In the laboratory, K2ZrF6 (orthorhombic) shows a unit cell of a = 6.94 Å, b = 11.4 Å, c = 6.58 Å. According to lab measurements, NiO (NaCl type, defect or distorted structure) has a unit cell of a = 4.168 Å. According to lab measurements, LiNH2BH3 (orthorhombic) has a unit cell of a = 7.113 Å, b = 13.949 Å, c = 5.15 Å. According to lab measurements, SnS (film, S-deficient, Sn:S 1:0.84) has a unit cell of a = 4.317 Å, c = 3.981 Å. According to lab measurements, (NH4)6MnMo9O32(H2O)8 (R32) has a unit cell of a = 15.94 Å, c = 12.38 Å. In the laboratory, PrO2 (Fm-3m, fluorite) shows a unit cell of a = 5.36 Å. In the laboratory, LaSi2 (GdSi2 type, along c) shows a unit cell of c = 14.035 Å. According to lab measurements, EuNbO3 (Pm-3m, cubic perovskite, doubled 2x2x2 cell, twice the primitive cubic constant) has a unit cell of a = 8.055 Å. In the laboratory, FeAl (body-centred cubic) shows a unit cell of a = 2.913 Å. In the laboratory, SrBi2Ta2O9 (orthorhombic) shows a unit cell of a = 5.512 Å, c = 25 Å. According to lab measurements, TlClO4 (H0_5 type, cubic, 553 K) has a unit cell of a = 7.67 Å. According to lab measurements, La14V6CuO36.5 (173 K) has a unit cell of a = 9.738 Å, b = 9.917 Å, c = 10.368 Å. In the laboratory, Cs2MnF5(H2O) (298 K) shows a unit cell of b = 8.674 Å. According to lab measurements, EuS (Fm-3m, NaCl type, 298 K) has a unit cell of a = 5.971 Å. According to lab measurements, BaSi2O5 (α (high-temperature form), B2/b setting) has a unit cell of a = 23.195 Å, b = 13.613 Å, c = 4.658 Å. According to lab measurements, Mg(ClO4)2(NH3)6 (cubic) has a unit cell of a = 11.53 Å. According to lab measurements, Al5Ir (decagonal quasicrystal, rounded period along tenfold axis, along c) has a unit cell of c = 16 Å. In the laboratory, K2Ca4(Si7AlO17(OH)2)2(H2O)6 (hydrodelhayelite, Pnm2_1 setting) shows a unit cell of a = 6.648 Å, b = 23.846 Å, c = 7.073 Å. According to lab measurements, KMgCl3(H2O)6 (carnallite) has a unit cell of a = 16.154 Å, b = 22.508 Å, c = 9.575 Å. According to lab measurements, BaGa12O19 (P63/mmc, magnetoplumbite, along c) has a unit cell of c = 23 Å. In the laboratory, TlCa2Ba2Cu3O9 (P4/mmm, ceramic, 1223, tetragonal, 298 K) shows a unit cell of a = 3.843 Å, c = 15.871 Å. In the laboratory, Li5Sn2 (R-3m) shows a unit cell of a = 4.74 Å, c = 19.83 Å. According to lab measurements, AgFe3(SO4)2(OH)6 (argentojarosite, synthetic) has a unit cell of a = 7.336 Å. According to lab measurements, La0.6Sr0.4MnO3 (perovskite, pseudocubic cell) has a unit cell of a = 3.88 Å. According to lab measurements, La (cph) has a unit cell of a = 3.77 Å. According to lab measurements, Sm3Co2Ge4 (powder, Co2Ge4Tb3 type, B2/m setting, c unique, gamma 107.70 deg) has a unit cell of a = 10.846 Å, b = 8.139 Å, c = 4.185 Å. According to lab measurements, CaSn3 (cubic) has a unit cell of a = 4.732 Å. In the laboratory, La2Se3 (I-43d, Th3P4 type) shows a unit cell of a = 9.045 Å. According to lab measurements, SrNi(CN)4(H2O)5 has a unit cell of a = 10.33 Å, b = 15.18 Å, c = 7.28 Å. According to lab measurements, TiCl3 (R-3, α, BiI3 type) has a unit cell of a = 6.12 Å, c = 17.5 Å. According to lab measurements, Ho5Os4Ge10 (P4/mbm, Sc5Co4Si10 type) has a unit cell of a = 12.984 Å, c = 4.282 Å. According to lab measurements, Fe2O3 (maghemite, γ) has a unit cell of a = 8.322 Å.